{"formula": "CeO2 (fluorite, 298 K)", "source": "measured", "elastic constant C44 [GPa]": 60}
{"formula": "ZnSe (cubic, constant E, 298 K)", "source": "measured", "elastic constant C44 [GPa]": 44.05}
{"formula": "Fe (Im-3m, α, isothermal, 293 K)", "source": "measured", "elastic constant C44 [GPa]": 116}
{"formula": "Cu2O (cuprite, 293 K)", "source": "measured", "elastic constant C44 [GPa]": 13.6}
{"formula": "CsBr (Pm-3m, CsCl type, 286 K)", "source": "measured", "elastic constant C44 [GPa]": 7.6}
{"formula": "MgO (periclase, 298 K)", "source": "measured", "elastic constant C44 [GPa]": 155.8}
{"formula": "Nb", "source": "measured", "elastic constant C44 [GPa]": 28.2}
{"formula": "W (Im-3m, bcc, adiabatic, 300 K)", "source": "measured", "elastic constant C44 [GPa]": 160.72}
{"formula": "KCr(SO4)2(H2O)12 (298 K)", "source": "measured", "elastic constant C44 [GPa]": 7.7}
{"formula": "MgO (293 K)", "source": "measured", "elastic constant C44 [GPa]": 155.8}
{"formula": "Be3Al2Si6O18 (P6/mcc, beryl, sample II, 298 K)", "source": "measured", "elastic constant C44 [GPa]": 70.2}
{"formula": "FeS2 (pyrite, 298 K)", "source": "measured", "elastic constant C44 [GPa]": 114}
{"formula": "Pb0.8513Tl0.1487 (77 K)", "source": "measured", "elastic constant C44 [GPa]": 17.33}
{"formula": "Ag", "source": "measured", "elastic constant C44 [GPa]": 51.1}
{"formula": "HgIn2Te4 (I-42m, defect stannite)", "source": "measured", "elastic constant C44 [GPa]": 21.4}
{"formula": "Si (cubic)", "source": "measured", "elastic constant C44 [GPa]": 79.7}
{"formula": "Be (hexagonal)", "source": "measured", "elastic constant C44 [GPa]": 154.9}
{"formula": "UO2.23 (cubic, 298 K)", "source": "measured", "elastic constant C44 [GPa]": 41}
{"formula": "CaO (Fm-3m, NaCl type, 298 K)", "source": "measured", "elastic constant C44 [GPa]": 81}
{"formula": "InSb (293 K)", "source": "measured", "elastic constant C44 [GPa]": 30.2}
{"formula": "NaMgF3 (orthorhombic perovskite, 298 K)", "source": "measured", "elastic constant C44 [GPa]": 47}
{"formula": "KBr (cubic, 298 K)", "source": "measured", "elastic constant C44 [GPa]": 5.07}
{"formula": "Ar (Fm-3m, fcc, 10 K)", "source": "measured", "elastic constant C44 [GPa]": 2.25}
{"formula": "CoO (298 K)", "source": "measured", "elastic constant C44 [GPa]": 82.3}
{"formula": "Bi (295 K)", "source": "measured", "elastic constant C44 [GPa]": 11.23}
{"formula": "SiC (α, hexagonal)", "source": "measured", "elastic constant C44 [GPa]": 169}
{"formula": "Fe (Im-3m, bcc, 300 K)", "source": "measured", "elastic constant C44 [GPa]": 115.9}
{"formula": "Al (Fm-3m, fcc)", "source": "measured", "elastic constant C44 [GPa]": 31.6}
{"formula": "NH4Cl (solid, 250 K)", "source": "measured", "elastic constant C44 [GPa]": 9.67}
{"formula": "NaCl (Fm-3m, NaCl structure, adiabatic, 1073 K)", "source": "measured", "elastic constant C44 [GPa]": 9.43}
{"formula": "Mg (hcp, lowest temperature with data)", "source": "measured", "elastic constant C44 [GPa]": 18.4}
{"formula": "ThO2", "source": "measured", "elastic constant C44 [GPa]": 79.43}